Values from experiment

As measured, PbFe6(SO4)4(OH)12 (R-3m, plumbojarosite) is found to have a unit cell of c = 33.67 Å.
As measured, NiAs (P63/mmc, B8_1) is found to have a unit cell of a = 3.619 Å, c = 5.044 Å.
As measured, Ir3V (Pm-3m, L1_2) is found to have a unit cell of a = 3.812 Å.
MnSb (P63/mmc, film, NiAs type, as-deposited sputtered film, 150 nm, polycrystalline) was studied experimentally, and its unit cell equals a = 4.2 Å, c = 5.77 Å.
Cu3(AsO4)2 (synthetic monoclinic P21/c) was studied experimentally, and its unit cell equals a = 6.327 Å, b = 8.642 Å, c = 11.313 Å.
As measured, Nb0.8V0.2 (arc-melted, annealed) is found to have a unit cell of a = 3.27 Å.
Ag6P6O18(H2O) (R-3) was studied experimentally, and its unit cell equals a = 14.807 Å, c = 6.597 Å.
As measured, C60 (fcc, above 249 K) is found to have a unit cell of a = 14.17 Å.
As measured, WF6 (orthorhombic) is found to have a unit cell of a = 9.603 Å, b = 8.713 Å, c = 5.044 Å.
As measured, Mn2NiGa (cubic austenite) is found to have a unit cell of a = 5.9 Å.
Ag12Al12Si12O48 (Pm-3m, zeolite A, dehydrated) was studied experimentally, and its unit cell equals a = 12.295 Å.
Dy3(BO3)2F3 (powder) was studied experimentally, and its unit cell equals a = 12.358 Å, b = 6.145 Å, c = 8.276 Å.
As measured, Pb2Pd3 (plumbopalladinite, defect NiAs derivative) is found to have a unit cell of a = 4.47 Å, c = 5.719 Å.
As measured, Cr7C3 (trigonal) is found to have a unit cell of a = 13.98 Å, c = 4.53 Å.
As measured, CsAl(SO4)2(H2O)12 (Pa-3, H4_13 (alum)) is found to have a unit cell of a = 12.33 Å.
CaAl2Si4O12(H2O)4 (laumontite, monoclinic, C-centred cell) was studied experimentally, and its unit cell equals a = 14.9 Å, b = 13.17 Å, c = 7.55 Å.